Laboratory data

composition	unit cell (experimental)
Cu2MnSnTe4 (cubic)	a = 6.286 Å
SrTbF6 (RbPaF6 type)	a = 7.695 Å, b = 11.015 Å, c = 5.397 Å